Laboratory data

Experiments find that Si ((100) face, n-type, with Pt) has a Schottky barrier for electrons of 0.85 eV.

Experiment gives InP (n-type, with Al) a Schottky barrier for electrons of 0.33 eV.

Experiments find that SiC (P63mc, (0001) face, 6H, n-type epitaxial, unannealed contact, with Ti, 298 K) has a Schottky barrier for electrons of 0.88 eV.

Experiment gives ZnO (film, (11-20) face, 1e+17 carriers per cm³, n-type, MOCVD-grown, with Ag) a Schottky barrier for electrons of 0.9 eV.

Experiments find that SiC (4H, diode labelled 500 C, ideality factor 1.66, with Ni) has a Schottky barrier for electrons of 1.3 eV.

Experiments find that SiO2 (amorphous, film, metal Fermi level to SiO2 conduction band edge, MOS structure, with Cu) has a Schottky barrier for electrons of 3.8 eV.

Experiment gives CdTe (n-type, 10-20 ohm cm, non-annealed substrate, with Au, 300 K) a Schottky barrier for electrons of 0.7 eV.

Experiment gives GaAs (n-type, with Au, 300 K) a Schottky barrier for electrons of 0.95 eV.

Experiment gives ZnO (film, (0001) face, pulsed laser deposited ZnO, ideality factor 1.49, with Pd) a Schottky barrier for electrons of 0.81 eV.

Experiments find that GaAs ((001) face, Co thermally evaporated, with Co) has a Schottky barrier for electrons of 0.76 eV.

Experiments find that Si ((100) face, epitaxial, 8-fold and 7-fold 2x1 interface, with CoSi2) has a Schottky barrier for electrons of 0.71 eV.

Experiments find that Si ((111) face, n-type, chemically clean substrate, unirradiated, before annealing, with Pt) has a Schottky barrier for electrons of 0.83 eV.

Experiments find that SiC (4H, laterally homogeneous contact, with Pd) has a Schottky barrier for electrons of 1.63 eV.

Experiment gives Ge (n-type, with Cu, 300 K) a Schottky barrier for electrons of 0.52 eV.

Experiment gives GaP ((110) face, n-type, atomically clean surface, with Au, 300 K) a Schottky barrier for electrons of 1.3 eV.

Experiment gives Si (n-type, with Au) a Schottky barrier for electrons of 0.79 eV.

Experiment gives GaAs (n-type, with In, 300 K) a Schottky barrier for electrons of 0.83 eV.

Experiments find that Ge ((100) face, n-type Ge, epitaxial NiGe2, with NiGe2) has a Schottky barrier for electrons of 0.37 eV.

Experiment gives Ga2O3 (C2/m, (010) face, β, with Ni, 300 K) a Schottky barrier for electrons of 1.54 eV.

Experiments find that SiO2 (amorphous, film, approximate value, with Al) has a Schottky barrier for electrons of 3.1 eV.

Experiment gives Si ((001) face, laterally homogeneous, image-force corrected, with Pd2Si) a Schottky barrier for electrons of 0.88 eV.

Experiment gives Si ((001) face, laterally homogeneous, image-force corrected, with PtSi) a Schottky barrier for electrons of 0.88 eV.

Experiments find that Si (n-type Si, guard-ring diode, TiN diffusion barrier under Al, annealed 450 C 30 min, with PtSi) has a Schottky barrier for electrons of 0.795 eV.

Experiments find that GaSb (vacuum-cleaved surface, with Au, 77 K) has a Schottky barrier for electrons of 0.75 eV.